Laboratory data

composition	superconducting temperature (experimental) [K]
Gd1.2Mo6S8 (R-3, Chevrel phase)	1.4
C0.984Nb (Fm-3m, B1)	9.8
CaLaBaCu2.97Fe0.03O7	74
PbSr2CaCu2O7	70
Mo6Se7I (R-3, Chevrel)	7.6
Nb60Re10Zr10Hf10Ti10 (Im-3m, bcc)	5.6
ErMo6Se8 (hR15 (Mo6PbS8 type))	6.2
HgBa2CuO4 (with unspecified excess oxygen)	94
Al (film, very thin film, Tc enhanced over bulk)	2.5
YBa2Cu3O7 (film, approximate, about 60 nm film on LaAlO3)	90
La0.1Ce0.1Pr0.3Nd0.3Sm0.2O0.5F0.5BiS2 (P4/nmm, layered P4/nmm)	4.7
Y2C2Br0.5I1.5	11.6
YBa2Cu3O6.91 (Pmmm, powder, orthorhombic)	90
HgBa2CuO4 (Hg-1201, oxygen content 4+delta, annealed to optimum, maximum)	96
Tl2Ba2CaCu2O8 (Tl-2212, sample with 1.82 Tl atoms per formula unit)	89
NbN (powder, combustion-synthesized)	14.3